Measured properties

Experiments find that Ba2AlSi5N9 (triclinic) has a unit cell of a = 9.86 Å, b = 10.32 Å, c = 10.35 Å.
Experiment gives Pb5Sb4S11 (boulangerite) a unit cell of a = 21.56 Å, b = 23.51 Å, c = 8.09 Å.
Experiments find that Hg3S2Cl2 (I213, α, cubic) has a unit cell of a = 8.94 Å.
Experiments find that PbO (P4/nmm, red PbO) has a unit cell of c = 4.99 Å.
Experiment gives InGd3C (Pm-3m, cubic antiperovskite) a unit cell of a = 4.95 Å.
Experiments find that CdGaInO4 (Fd-3m, spinel) has a unit cell of a = 8.91 Å.
Experiment gives Mg (hex) a unit cell of a = 3.21 Å.
Experiments find that Th3Si2 (tetragonal) has a unit cell of a = 7.84 Å, c = 4.17 Å.
Experiment gives Cu0.656Zn0.248Al0.090Ti0.006 (polycrystal, cubic austenite, hot-rolled sheet, composition converted from wt.%, 298 K) a unit cell of a = 5.87 Å.
Experiment gives HIO3 (α, axes rearranged to IRE convention) a unit cell of a = 5.89 Å, b = 7.73 Å, c = 5.54 Å.
Experiments find that SmNi3.1Ga1.9 (HoNi2.6Ga2.4 type) has a unit cell of a = 8.75 Å, c = 4.14 Å.
Experiments find that Cu2GeS3 (ZnS type) has a unit cell of a = 5.3 Å.
Experiment gives KNa22Cl(CO3)2(SO4)9 (P63/m, hanksite) a unit cell of a = 10.49 Å, c = 21.24 Å.
Experiments find that Nb6Sn5 (β-Ti6Sn5 type, orthorhombic) has a unit cell of a = 5.65 Å.
Experiment gives (NH4)2SiF6 (bararite) a unit cell of a = 5.76 Å, c = 4.77 Å.
Experiment gives K2AlF5 (K2FeF5 type) a unit cell of a = 19.6 Å, b = 12.6 Å, c = 7.1 Å.